Experimental results

SiCl4 (cubic) by measurement -> melting point 204 K
ThNb4O12 (tetragonal) by measurement -> melting point 1660 K
MgAl2O4 (spinel) by measurement -> melting point 2400 K
Sn (film, electrodeposited) by measurement -> melting point 505 K
FeS (gamma) by measurement -> melting point 1460 K
Cu2GeS3 (melting or peritectic decomposition) by measurement -> melting point 1210 K
Be (approximate) by measurement -> melting point 1560 K
AlCl3 (sublimes at 456 K at ambient pressure) by measurement -> melting point 466 K
Lu by measurement -> melting point 1930 K
Co2SiO4 by measurement -> melting point 1700 K
PbCl2 by measurement -> melting point 772 K
V2O4 (I) by measurement -> melting point 1820 K